Values from experiment

SiC (F-43m, 3C, indirect, 77 K) was studied experimentally, and its band gap equals 2.4 eV.